| composition | unit cell, experimental |
|---|---|
| InNiAlO4 (Fd-3m, spinel) | a = 8.29 Å |
| Gd2Fe17 (P63/mmc, powder, Th2Ni17 type, not corrected for refraction, 298 K) | a = 8.49 Å, c = 8.34 Å |
| Mo3P (Fe3P type) | a = 9.73 Å |
| WSi2 (P6222, hexagonal C40) | a = 4.61 Å, c = 6.42 Å |
| Pu (α, 296 K) | a = 6.18 Å |
| NdRu3B2 (P6/mmm, hexagonal CeCo3B2 type) | a = 5.54 Å |
| U3Si (I4/mcm, U3Si type, body-centered tetragonal) | a = 6.03 Å, c = 8.7 Å |
| Na2CoCrF7 (monoclinic weberite type (Z = 16), 298 K) | a = 12.59 Å, b = 7.33 Å, c = 24.45 Å |
| RbI (Fm-3m, NaCl structure) | a = 7.33 Å |
| Tl2Ba2CuO6 (orthorhombic, unspecified oxygen excess) | a = 5.47 Å, b = 5.48 Å, c = 23.28 Å |
| Li0.25Nd0.75Mg0.25Ti0.75O3 (ceramic, orthorhombic perovskite) | a = 5.43 Å, b = 5.51 Å, c = 7.73 Å |
| Y3Fe4.6Si0.4O12 (Ia-3d, garnet, nominal composition, contains cation vacancies) | a = 12.35 Å |
| CuPbAsS3 (seligmannite) | c = 7.63 Å |
| ThC (Fm-3m, NaCl type) | a = 5.35 Å |
| P4Se3 (α', 133 K) | a = 11 Å, b = 9.85 Å, c = 13.8 Å |
| LiF (cubic, 298 K) | a = 4.02 Å |